Laboratory data

compound	density (measured) [kg/m³]
Ni (>99% purity)	8900
MgSiO3 (perovskite)	4080
Ti2O3	4470
W (298 K)	19300
Cu (soft, pure, 298 K)	8920
Be	1860
U (γ, 1173 K)	17900
La (α, 297 K)	6150
Fe3C (near eutectic temperature with iron)	7200
CO2 (dry ice)	1560
Cu (polycrystal)	8940
MnFeP0.45As0.55	7300